compound, source, static permittivity
InP (300 K), measured, 12
"BaNd0.5Ta0.5O3 (ceramic, microwave frequency)", measured, 39
"ZrTiO4 (ceramic, microwave frequency, polymeric precursor, 0.5 wt% Hf added)", measured, 36
"Y3Fe5O12 (at 10 GHz, microwave ferrite substrate, 298 K)", measured, 16
"BaTiO3 (ceramic, thickness direction of transducer element)", measured, 1350
SnO2 (approximate value), measured, 10
"Al2O3 (sapphire, microwave, typical value, along c, 77 K)", measured, 12
"WO3 (film, anodic oxide film)", measured, 42
"ZrO2 (film, tetragonal, approximate, layer in ZrO2/Al2O3/ZrO2 capacitor stack)", measured, 40
"Ta2O5 (amorphous, film, photo-CVD, UV annealed at 400 C, on n-Si)", measured, 20
"CaF2 (Fm-3m, fluorite, 293 K)", measured, 6.7
"Ba2Ti9O20 (ceramic, at 2 GHz)", measured, 39
"Ta2O5 (amorphous, film, sputtered at 10 W/cm2, 0.3 Pa, O2 0.07)", measured, 24
"PbTiO3 (ceramic, perovskite, sintered pellet, 95-98% dense, 298 K)", measured, 234
"Ba(Gd0.5Ta0.5)O3 (ceramic, microwave frequency)", measured, 36
"KH2PO4 (low frequency (audio or lower), along c)", measured, 21
"Ba4Sm9.3333Ti18O54 (ceramic, microwave frequency, sol-gel)", measured, 81
"KH2PO4 (high frequency, clamped, along c)", measured, 21
"Ba2NaNb5O15 (small AC field, along a, 298 K)", measured, 242
"LiNbO3 (R3c, constant stress, congruent composition, along a)", measured, 82
"Li2Ti0.85(Al0.5Nb0.5)0.15O3 (ceramic, microwave frequency)", measured, 21
"La0.48Ca0.52Co0.24Ti0.76O3 (ceramic, at 7.8 GHz)", measured, 45
"KBr (Fm-3m, NaCl structure, at 1 MHz, 283 K)", measured, 4.9
"LiGaO2 (mm2, constant strain, along b)", measured, 6
"Yb2BaCu0.25Ni0.75O5 (ceramic, at microwave frequency)", measured, 13
PbS (from reflection spectrum between 500 and 2000 um), measured, 150
ThO2 (bulk material), measured, 19
"NH4Br (solid, at 700 kHz, 298 K)", measured, 7.1
"ZnSe (cubic, -43m)", measured, 9.1
"TlGaSe2 (approximate, weakly dependent on temperature and frequency, along c)", measured, 16
"CaF2 (Fm-3m, fluorite, at 100 kHz, 300 K)", measured, 6.8
KTaO3 (low-temperature value), measured, 5000